Reported measurements

By experiment, one obtains for Bi (R-3m, A7, 298 K) a density of 9.79 g/cm³.

By experiment, one obtains for Ca5(PO4)3(OH) (powder, hydroxyapatite) a density of 3.17 g/cm³.